Values from experiment

- NaHfF5: melting point (measured) 540 °C
- CaBr2 (some decomposition occurs): melting point (measured) 730 °C
- NaUF5: melting point (measured) 714 °C
- XeF4 (solid, sublimes at 115.7 C): melting point (measured) 117.1 °C
- K3ErI6: melting point (measured) 586 °C
- MnSn2 (incongruent): melting point (measured) 548 °C
- CeCl3(H2O)7: melting point (measured) 90 °C
- CaBr2(H2O)6: melting point (measured) 34 °C